Some typical values of the energy gap are 0 eV for PuAl2 and 2.2 eV for RbSmGeSe4.